Band gap
- CeZn: 0 eV
- Li₂ZnGeSe₄: 2.5 eV